ZrO2 (Zr 4p, for Zr) was studied experimentally, and its core-level binding energy equals 29 eV.